Laboratory data

compound & method & magnetic order \\
\hline
Mn2Bi2Te5 & experiment & antiferromagnetic \\
EuErCuSe3 & experiment & ferrimagnetic \\
Cr3Se4 (monoclinic) & experiment & antiferromagnetic \\
MnAl & experiment & ferromagnetic \\